ZnMoO4 is a wide-gap material with a band gap of 3.22 eV.

CdSnO3 is a semiconductor with a band gap of approximately 3.0 eV.

The band gap is 8.7 eV in LaPO4, against 3.85 eV in NiO.